formula	band gap (measured) [eV]
GeS (approximate value)	1.7
CdSe (P63mc, wurtzite, direct, average over polarisations, 77 K)	1.83